composition, source, thermal conductivity [W/(m K)]
"C (graphite, 293 K)", experimental, 140
Au (673 K), experimental, 300
"NiAl (Pm-3m, B2, from diffusivity, specific heat and density, 873 K)", experimental, 76
"SiC (α, 298 K)", experimental, 500
"Lu3Al5O12 (garnet, Nd-doped)", experimental, 9.6
Pt0.899Ir0.101, experimental, 30
"Mo (film, 100 nm thick film)", experimental, 80
"Al2O3 (ceramic, 99.5% purity, 1773 K)", experimental, 5
Ti (873 K), experimental, 19.9
"KGd(WO4)2 (undoped, 298 K)", experimental, 3.3
Ti (573 K), experimental, 19.5
"Y2SiO5 (C2/c, Yb-doped laser crystal)", experimental, 3.6
"C (Fd-3m, diamond, natural samples, 298 K)", experimental, 2000
"CuBr (F-43m, sphalerite, 300 K)", experimental, 1.2
"Cu0.706Zn0.294 (cartridge brass, 70/30 by weight, 600 K)", experimental, 149
"MgO (Fm-3m, periclase, 310.9 K)", experimental, 46.2
"CaO (ceramic, 1073 K)", experimental, 7.95
"Se (amorphous, vitreous, 298 K)", experimental, 0.51
"Bi2Te3 (1.1e+19 carriers per cm³, total, p-type, in the basal plane, 300 K)", experimental, 2.01
Sb (293 K), experimental, 22
"Zr0.913Y0.087O1.957 (approximate, 8 wt% yttria-stabilised zirconia, 298 K)", experimental, 2.5
"As2S3 (amorphous, 375 K)", experimental, 0.268
"GeTe (lattice part, 300 K)", experimental, 3
"BN (ceramic, hexagonal)", experimental, 25.1